| composition | formation enthalpy [kJ/mol], experimental |
|---|---|
| Re3Si (298 K) | -51.7 |
| TiC (298 K) | -183.7 |
| WSi2 | -92.885 |
| SiC (α (hexagonal), 298 K) | -71.6 |